[measured] B4C (R-3m, B4C type): thermal conductivity = 27 W/(m K)
[measured] I: thermal conductivity = 0.44 W/(m K)
[measured] Ta4AlC3 (300 K): thermal conductivity = 38 W/(m K)
[measured] KBr (polycrystal, pressed at 8,000 atm, 83 K): thermal conductivity = 9.2 W/(m K)
[measured] AlN (ceramic, 3% porosity, 0.8% oxygen, 800 K): thermal conductivity = 34 W/(m K)
[measured] CaO (100 K): thermal conductivity = 109 W/(m K)
[measured] Al (99.9+ purity, 298 K): thermal conductivity = 220 W/(m K)
[measured] U3Si (tetragonal, 349.8 K): thermal conductivity = 15 W/(m K)
[measured] SiC (1373 K): thermal conductivity = 18 W/(m K)
[measured] Mo (673 K): thermal conductivity = 109 W/(m K)
[measured] MoSi2 (298 K): thermal conductivity = 50 W/(m K)
[measured] SiC (1273 K): thermal conductivity = 42 W/(m K)
[measured] S (orthorhombic, 298 K): thermal conductivity = 0.27 W/(m K)
[measured] PbS (2e+18 carriers per cm³, p-type, 77 K): thermal conductivity = 8 W/(m K)
[measured] Al (Fm-3m, fcc, 293 K): thermal conductivity = 218 W/(m K)
[measured] CaCO3 (calcite, in the basal plane, 473 K): thermal conductivity = 2.4 W/(m K)
[measured] SnO2 (tetragonal, along c, 298 K): thermal conductivity = 51 W/(m K)
[measured] AlN (film, 1050 nm sputtered film, through-thickness, 298 K): thermal conductivity = 4.5 W/(m K)
[measured] Cu0.706Zn0.294 (373 K): thermal conductivity = 128 W/(m K)
[measured] TiO2 (P42/mnm, ceramic, rutile, 373 K): thermal conductivity = 6.6 W/(m K)
[measured] LiB3O5 (direction-dependent): thermal conductivity = 3.6 W/(m K)
[measured] Al2O3 (ceramic, sintered, density 3689 kg/m3, 1073 K): thermal conductivity = 7.1 W/(m K)
[measured] Al2O3 (ceramic, 99.7% purity, sintered, density 3.9 g/cm3): thermal conductivity = 28 W/(m K)
[measured] Al2O3 (sapphire, 1473 K): thermal conductivity = 8.8 W/(m K)